Laboratory data

compound	Curie temperature (lab-measured) [°C]
Fe0.773Al0.227	600
BaNiFe17O27 (W-type hexagonal ferrite)	520
Ca4Fe14O25 (structure II, hexagonal P-3c, stabilised by small substitutions)	175
Ni	358
FeCoNiMn0.25Al0.25 (polycrystal, fcc, cold rolled)	810
MnSb (P63/mmc, NiAs type)	313
Fe3O4 (magnetite, approximate, natural nearly pure magnetite grains in pyroxenite and dyke rock)	580
Y3Al1.25Fe3.75O12 (garnet)	140
Fe81.6Ga18.4 (Galfenol, typical value)	670
SrFe18O27 (P63/mmc, W-type hexaferrite)	525
MnP	25
ZnFe2O4 (rapidly quenched, otherwise nonmagnetic)	60
Fe0.717Al0.283 (16 wt% Al, quenched from 600 C)	400
Fe (α (bcc))	770
Fe40Ni38B18Mo4 (amorphous)	350
Ni0.36Zn0.64Fe2O4 (ceramic)	125
Y2.1Ca0.9Fe4.15V0.45In0.4O12 (Ia-3d, ceramic, garnet)	200
Fe0.710Ni0.290 (30 wt% Ni, soft magnetic alloy)	50
Ca2CrMoO6 (ordered perovskite)	-125
Mg0.6Fe2.4O4 (spinel)	530
Co0.96Fe0.04 (approximate composition, typical value)	1040
Co0.04Fe1.96O3 (powder, cubic)	525
BaZnFe17O27 (W-type hexaferrite)	430
Mn4N (powder, perovskite type)	483